Values from experiment

- BaSrFe4O8 (P-31m, powder, BaCaFe4O8 type): unit cell (measured) a = 5.45 Å, c = 8.08 Å
- Eu2Si2O7 (F-type (triclinic)): unit cell (measured) a = 8.52 Å, b = 12.85 Å, c = 5.38 Å
- PbYb2S4 (orthorhombic, CaFe2O4 type): unit cell (measured) a = 11.78 Å, b = 14.08 Å
- ZrC (ceramic, hot pressed, 0.24 wt% free C): unit cell (measured) a = 4.7 Å
- LaZn13 (Fm-3c, NaZn13 type, La-rich phase boundary): unit cell (measured) a = 12.08 Å
- Pb4Sb4S11: unit cell (measured) a = 15.01 Å, b = 15.56 Å, c = 4.03 Å
- AgIn5Te8 (I-4, polycrystal, thiogallate): unit cell (measured) a = 6.2 Å, c = 12.4 Å
- Ce0.9Gd0.1Mn0.01O2 (Fm-3m, fluorite, oxygen-deficient, O2-delta): unit cell (measured) a = 5.43 Å
- LaB6 (Pm-3m, D2_1 (CaB6 type)): unit cell (measured) a = 4.15 Å
- LaSrVO4 (I4/mmm, K2NiF4 type): unit cell (measured) a = 3.87 Å, c = 12.65 Å
- Ta4AlC3 (P63/mmc, powder, 413 MAX): unit cell (measured) c = 24.08 Å
- Ba(Gd0.5Nb0.5)O3 (Fm-3m, (NH4)3FeF6 type ordered perovskite): unit cell (measured) a = 8.5 Å
- ScGaMgO4 (R-3m, (1,1)-type): unit cell (measured) a = 3.27 Å, c = 25.62 Å
- MnS (Fm-3m, rock salt, 298 K): unit cell (measured) a = 5.22 Å
- Sr1.66La1.33Mn2O7.12 (tetragonal layered perovskite): unit cell (measured) a = 3.88 Å, c = 20.11 Å
- Pm2O3 (hexagonal): unit cell (measured) a = 3.8 Å, c = 5.95 Å
- K3As (P63/mmc, DO18): unit cell (measured) a = 5.79 Å, c = 10.24 Å
- K3NdSi6O15(H2O)2 (nonstandard Pmcb axis setting): unit cell (measured) a = 7.28 Å, b = 16.01 Å, c = 15 Å
- Mg0.76Mn1.24BO4 (warwickite, monoclinic distorted): unit cell (measured) a = 9.37 Å, b = 9.28 Å, c = 3.18 Å
- Co2AlNb (Fm-3m, L2_1 (Heusler)): unit cell (measured) a = 5.95 Å
- KH2AsO4 (I-42d, tetragonal): unit cell (measured) a = 7.61 Å, c = 7.17 Å
- Al4Ni (decagonal quasicrystal, rounded period along tenfold axis, along c): unit cell (measured) c = 4 Å
- GdCa4O(BO3)3: unit cell (measured) b = 16.03 Å
- LuCo4B (P6/mmm, CeCo4B type, 298 K): unit cell (measured) c = 6.87 Å